Reported measurements

composition & method & linear thermal expansion coefficient [10⁻⁶/K] \\
\hline
MoSi2 & experiment & 8.3 \\
Cu (commercial-purity copper CA110, up to about 300 C) & experiment & 17.7 \\
Si3N4 (amorphous, film, low-pressure CVD film) & experiment & 1.6 \\
Fe (soft iron, 273 to 373 K) & experiment & 12 \\
Be (nominal average) & experiment & 11.5 \\
Al2O3 (ceramic, dense alumina) & experiment & 8 \\
La0.90Sr0.10Ga0.65Mg0.15Ni0.20O3 (approximate, oxygen-deficient (O3-delta)) & experiment & 12 \\
Ba0.05Yb0.2Co4Sb12 (skutterudite, n-type) & experiment & 12.2 \\
Se (helical chain, along c, 300 K) & experiment & -13.4 \\
SiO2 (amorphous, fused silica, annealed, smoothed fit to measurements, 500 K) & experiment & 0.63 \\
YAlO3 (orthorhombic, along c) & experiment & 10.8 \\
CsBr (Pm-3m, CsCl structure, 100 K) & experiment & 38.8 \\
Al & experiment & 24.21 \\
Ti (873 to 1073 K) & experiment & 10.6 \\
Cu0.55Ni0.45 (nominal 55Cu-45Ni alloy, 293 to 373 K) & experiment & 14.9 \\
ZrN0.99 (93 to 300 K) & experiment & 4.09 \\